compound, source, cohesive energy [kJ/mol]
"Na (enthalpy of formation of monatomic gas at 298 K, 298 K)", experimental, 107.5
"Ni (atomization enthalpy of standard state, 298 K)", experimental, 430.1
Mg (enthalpy of atomization), experimental, 149
"Mo (enthalpy of atomization at 298 K, 298 K)", experimental, 658
Sc (heat of sublimation), experimental, 380.7
"Pa (atomisation enthalpy at 298 K, 298 K)", experimental, 607
"Nd (heat of sublimation at 298 K, 298 K)", experimental, 327.6
"PbS (standard enthalpy of atomisation at 298 K, 298 K)", experimental, 574.2